Experimental results

When MgCl2 is measured, the melting point is 985 K.

Researchers measured MgSiO3 (pyroxene, incongruent) and found that its melting point is 1830 K.

When Mg is measured, the melting point is 923 K.

Researchers measured Cs and found that its melting point is 301 K.